Reported measurements

Zn3N2 (cubic) was studied experimentally, and its unit cell equals a = 9.763 Å.
GaSr2Ca2Cu3O9 (polycrystal, tetragonal, ambient-pressure synthesis) was studied experimentally, and its unit cell equals a = 3.895 Å.